Measured properties

| formula | bulk modulus [GPa], experimental |
|---|---|
| AlN (P63mc, wurtzite) | 220 |
| Zr(Al0.04Fe0.96)2 | 148 |
| Pd (298 K) | 186 |
| Mg3Al2(SiO4)3 (pyrope, from measured single-crystal elastic constants) | 166 |
| Cu2O (adiabatic, 298 K) | 112 |
| Fe3O4 | 183 |
| GdLiF4 (I41/a) | 76 |
| Au (fcc, derived from measured single-crystal elastic constants, 298 K) | 167 |